Laboratory data

When LaFe12B6 (R-3m, SrNi12B6 type) is measured, the magnetic order is antiferromagnetic. Researchers measured Sr2CuO2Cl2 (I4/mmm, K2NiF4 type) and found that its magnetic order is antiferromagnetic.